Ca2Mg5Si8O22(OH)2 (C2/m, at 589 nm, tremolite, middle principal value) by measurement -> refractive index 1.6
KUO2AsO4(H2O)3 (at 589 nm, abernathyite, tetragonal) by measurement -> refractive index 1.6
SiO2 (amorphous, film, plasma-deposited at 400 C from silane and N2O) by measurement -> refractive index 1.5
ZnS (F-43m, zincblende) by measurement -> refractive index 2.4
Ge (at 193 nm) by measurement -> refractive index 1.1
Gd2(MoO4)3 (at 632.8 nm, along a) by measurement -> refractive index 1.8
LiAlSi2O6(H2O) (at 589 nm, bikitaite, least principal value) by measurement -> refractive index 1.5
MgSiO3 (at 589 nm, enstatite, mean index, natural gem mineral) by measurement -> refractive index 1.7
Ca2SiO4 (at 589 nm, biaxial positive form, greatest principal value) by measurement -> refractive index 1.7
SiH0.5 (amorphous, film, long-wavelength, 2-5 um; glow discharge a-Si:H, 50 at.% H, deposited at 27 C) by measurement -> refractive index 2.9
LiNbO3 (at 325 nm, Li-rich, Li/Nb = 0.996, vapour transport equilibrated, along c, 298 K) by measurement -> refractive index 2.5
MnAl2Si2O6(OH)4 (Ccce, at 589 nm, carpholite, greatest principal value) by measurement -> refractive index 1.6
Ca16Si24O60(OH)8(H2O)14 (P-1, at 589 nm, gyrolite, natural mineral, middle principal value) by measurement -> refractive index 1.5
ZnSe (at 2300 nm) by measurement -> refractive index 2.4
Gd2(MoO4)3 (at 1064 nm, along c) by measurement -> refractive index 1.9
Pb3O4 (at 589 nm) by measurement -> refractive index 2.4
Ca5O4Cl2(H2O)14 (at 589 nm, middle principal value) by measurement -> refractive index 1.5
NaCl (nearly constant around the colloid absorption band) by measurement -> refractive index 1.6
CaAl2Si2O8 (at 589 nm, anorthite (triclinic, ordered), mineral, under 10% albite, middle principal value) by measurement -> refractive index 1.6
K3Cu3FeO2(SO4)4 (at 589 nm, klyuchevskite, greatest principal value) by measurement -> refractive index 1.7
P (tetragonal, middle principal value) by measurement -> refractive index 2.7
ZnS (P63mc, at 589 nm, wurtzite) by measurement -> refractive index 2.4
MgO (at 5000 nm, Irtran 5) by measurement -> refractive index 1.6
CaCl2(H2O)6 (at 589 nm, antarcticite, in the basal plane) by measurement -> refractive index 1.6
Ge2Sb2Te5 (film, at 405 nm, crystalline, 298 K) by measurement -> refractive index 2.6
CaAlB3O7 (Cmme, at 589 nm, johachidolite, least principal value) by measurement -> refractive index 1.7
CaV4O10(H2O)5 (P-1, at 589 nm, melanovanadite, greatest principal value) by measurement -> refractive index 2
Na3Mg(CO3)2Cl (at 671 nm, northupite) by measurement -> refractive index 1.5
Si (at 13 nm) by measurement -> refractive index 1
Na4P2O7(H2O)10 (at 589 nm, monoclinic, least principal value) by measurement -> refractive index 1.4
KCe(SO4)2(H2O) (P21/c, at 591 nm, least principal value, 298 K) by measurement -> refractive index 1.6
LiAu(CN)2 (at 589 nm, least principal value) by measurement -> refractive index 2